compound, source, refractive index
Sr0.50Ba0.50Nb2O6 (along c), experimental, 2.2734
"K2SO4 (at 589 nm, orthorhombic, greatest principal value, 298 K)", experimental, 1.4973
"Y2Si2O7 (at 589 nm, greatest principal value)", experimental, 1.744
"MnWO4 (hübnerite, least principal value)", experimental, 2.17